Laboratory data

Sc (293 K) | measured | resistivity 46.8 μΩ cm
Fe0.51Ni0.49 (nominal 50% Ni alloy) | measured | resistivity 45 μΩ cm
ZrC (cubic) | measured | resistivity 68 μΩ cm
Cu (1253 K) | measured | resistivity 9.4 μΩ cm
Au (electrical conductivity, 298 K) | measured | resistivity 2.38 μΩ cm
Hf (293 K) | measured | resistivity 35.5 μΩ cm
La | measured | resistivity 61 μΩ cm
Tl (273 K) | measured | resistivity 17 μΩ cm
W0.75Re0.25 (polycrystal, 0.5 mm wire, 2273 K) | measured | resistivity 82 μΩ cm
Hf (P63/mmc, hcp) | measured | resistivity 29.6 μΩ cm
Re (P63/mmc, hexagonal close-packed, 293 K) | measured | resistivity 19.3 μΩ cm
Ni (printed as conductivity) | measured | resistivity 6.67 μΩ cm
Au (commercially pure metal, 293 K) | measured | resistivity 2.2 μΩ cm
Sn (I41/amd, white tin, residual resistivity subtracted, 295 K) | measured | resistivity 11 μΩ cm
YBa2Cu3O7 (along c, 300 K) | measured | resistivity 5000 μΩ cm
Rh (residual resistivity subtracted, 1750 K) | measured | resistivity 40.9 μΩ cm